CuGaTe2 (I-42d, chalcopyrite) by measurement -> microindentation hardness 3.5 GPa
VN (fcc) by measurement -> microindentation hardness 15.2 GPa
Al2O3 (α (corundum)) by measurement -> microindentation hardness 20.6 GPa
NbB (load 0.5 N, 298 K) by measurement -> microindentation hardness 21.5 GPa
AlN (ceramic) by measurement -> microindentation hardness 13.2 GPa
GaSb by measurement -> microindentation hardness 4.48 GPa
TaSi2 (hexagonal) by measurement -> microindentation hardness 12 GPa
CaF2 (ceramic, fluorite, natural ceramic) by measurement -> microindentation hardness 2.25 GPa
MnB2 (298 K) by measurement -> microindentation hardness 16.7 GPa
CoSi by measurement -> microindentation hardness 10 GPa
AgGaSe2 by measurement -> microindentation hardness 3.041 GPa
Zn (polycrystal, as-cast, grains above 500 um) by measurement -> microindentation hardness 0.328 GPa
NbB2 by measurement -> microindentation hardness 25.9 GPa
CuInS2 (I-42d, chalcopyrite) by measurement -> microindentation hardness 2.55 GPa
Al15Mn3Si2 (Pm-3, cubic α(MnSi)) by measurement -> microindentation hardness 8.8 GPa
AlSb by measurement -> microindentation hardness 4 GPa
ZrB2 (load 0.3 N, 298 K) by measurement -> microindentation hardness 22.1 GPa
Y3Al5O12 (Ia-3d, ceramic, garnet, Nd-doped, about 1 at.%) by measurement -> microindentation hardness 15.5 GPa
Si3B3N5C7 (amorphous, polymer-derived, bulk density 1.93 g/cm3) by measurement -> microindentation hardness 14.4 GPa
Cu2CdSnS4 (I-42m, stannite, 300 K) by measurement -> microindentation hardness 2.2 GPa
CrN (Fm-3m, B1) by measurement -> microindentation hardness 11 GPa
MoSi2 (tetragonal) by measurement -> microindentation hardness 13 GPa
ZnS by measurement -> microindentation hardness 1.78 GPa
Al4SiO8 (Pbam, mullite, approximate, 1273 K) by measurement -> microindentation hardness 10 GPa